Reported measurements

In0.53Ga0.47As (film, quantum wells, As-terminated interfaces, type I, with AlAs0.56Sb0.44, AlAs0.56Sb0.44's edge is higher) was studied experimentally, and its size of the conduction band offset equals 1.6 eV.
Al0.48In0.52As (lattice matched to InP, with Ga0.47In0.53As, Al0.48In0.52As's edge is higher) was studied experimentally, and its size of the conduction band offset equals 0.51 eV.
Al2O3 (SiC is the 4H polytype, with SiC, Al2O3's edge is higher) was studied experimentally, and its size of the conduction band offset equals 1.7 eV.
AlN ((000-1) face, InN on AlN(000-1), with InN) was studied experimentally, and its size of the conduction band offset equals 2.4 eV.
Ge ((001) face, Ge deposited by CVD on (001) Si, probably not pseudomorphic, with Si) was studied experimentally, and its size of the conduction band offset equals 0.05 eV.
Si (barrier for electron injection into gate oxide, with SiO2, SiO2's edge is higher) was studied experimentally, and its size of the conduction band offset equals 3.2 eV.
As measured, SiO2 (amorphous, film, oxide 1.8-4.5 nm thick, with Si) is found to have a size of the conduction band offset of 2.8 eV.
ZnSe ((110) face, average, annealed crystalline ZnSe on GaAs(110), with GaAs, ZnSe's edge is higher) was studied experimentally, and its size of the conduction band offset equals 0.2 eV.
As measured, Ga2O3 (C2/m, (-201) face, β, Al2O3 by plasma-enhanced ALD, n-type Ga2O3, with Al2O3) is found to have a size of the conduction band offset of 1.5 eV.
ZrO2 (film, PLD film, with Ge, ZrO2's edge is higher) was studied experimentally, and its size of the conduction band offset equals 1.8 eV.
SiO2 (amorphous, film, with Si3N4) was studied experimentally, and its size of the conduction band offset equals 1.1 eV.
As measured, Al0.22Ga0.78As (with GaAs) is found to have a size of the conduction band offset of 0.16 eV.